Laboratory data

Ce2S3 (300 to 1350 K) | experimental | linear thermal expansion coefficient 10.45 10⁻⁶/K
Yb2O3 (293 K) | experimental | linear thermal expansion coefficient 6.1 10⁻⁶/K
Ni (commercial purity, 99.4% Ni, wrought, 293 to 373 K) | experimental | linear thermal expansion coefficient 13.3 10⁻⁶/K
Y (polycrystal, 298 to 873 K) | experimental | linear thermal expansion coefficient 9.3 10⁻⁶/K